Measured properties

[measured] LaMn2Si2 (I4/mmm, powder, ThCr2Si2 type): magnetic order = ferromagnetic
[measured] Fe0.378Co0.523Cr0.099 (stainless Invar, Fe-54%Co-9%Cr): magnetic order = ferromagnetic
[measured] Li2IrO3 (C2/m, incommensurate non-coplanar spiral): magnetic order = antiferromagnetic
[measured] TmTiO3 (perovskite, at low temperature; ferromagnetic below Curie temperature): magnetic order = ferrimagnetic